## NiSn (NiAs type)
Experimental results
unit cell: a = 4.048 Å, c = 5.123 Å

## Sm4GaSbS9 (orthorhombic)
Experimental results
unit cell: a = 13.64 Å, b = 13.983 Å, c = 14.166 Å

## TlSb4.36As0.64S8 (parapierrotite)
Experimental results
unit cell: a = 8.098 Å, b = 19.415 Å, c = 9.059 Å

## Ca3Si6O15(H2O)2 (truscottite, pseudohexagonal cell)
Experimental results
unit cell: a = 9.72 Å, c = 18.71 Å

## La2Rh3Ge5 (U2Co3Si5 type)
Experimental results
unit cell: a = 10.132 Å, b = 12.16 Å, c = 6.027 Å

## CaCO3 (aragonite)
Experimental results
unit cell: a = 5.741 Å, b = 7.968 Å, c = 4.959 Å

## Sr10Al6Sm6Si30O7N54 (orthorhombic)
Experimental results
unit cell: a = 17.069 Å, b = 33.324 Å, c = 9.954 Å

## Na3In(PO4)2 (α (low-temperature, monoclinic))
Experimental results
unit cell: a = 7.127 Å, b = 18.22 Å, c = 8.616 Å

## (NH4)6Mo7O24(H2O)4 (monoclinic)
Experimental results
unit cell: a = 8.393 Å, b = 36.17 Å, c = 10.472 Å

## MgUO2(SO4)2(H2O)11
Experimental results
unit cell: a = 11.334 Å, b = 7.715 Å, c = 21.709 Å

## Na2CO3(H2O)10
Experimental results
unit cell: a = 12.754 Å, b = 9.009 Å, c = 12.6 Å

## MgFeNbO5 (pseudobrookite, Cmcm setting, 793 K)
Experimental results
unit cell: a = 3.781 Å, b = 10.017 Å, c = 10.259 Å

## KAgO (I-4, tetragonal, KAgO type)
Experimental results
unit cell: a = 9.91 Å, c = 5.46 Å

## CaCO3(H2O)6 (153 K)
Experimental results
unit cell: a = 8.87 Å, b = 8.23 Å, c = 11.02 Å

## (NH4)2HPO4 (monoclinic)
Experimental results
unit cell: a = 10.72 Å, b = 6.68 Å, c = 8.03 Å

## NaAl(PO4)F (lacroixite, monoclinic)
Experimental results
unit cell: c = 6.885 Å